Reported measurements

- Ni0.807Fe0.139Ta0.054 (Ta-Permalloy, converted from wt.%): resistivity (experimental) 64 μΩ cm
- Ni (ideally pure, 150 K): resistivity (experimental) 2.24 μΩ cm
- Cs (Im-3m, bcc, 273 K): resistivity (experimental) 18.3 μΩ cm
- Cu0.903Zn0.097 (90 wt% Cu, 273 K): resistivity (experimental) 3.66 μΩ cm